{"formula": "Ti (Im-3m, β (bcc), high-temperature phase, stable above 882.5 C)", "source": "lab-measured", "unit cell": "a = 3.32 Å"}